Reported measurements

MgFe2O4 (spinel, real part at 4.55 GHz) was studied experimentally, and its static permittivity equals 9.66.
Sr0.5Ba0.5Nb2O6 (free (constant stress), along c) was studied experimentally, and its static permittivity equals 450.
As measured, ZnO (P63mc, wurtzite, constant stress, along c) is found to have a static permittivity of 11.
As measured, KH2AsO4 (along a, 298 K) is found to have a static permittivity of 60.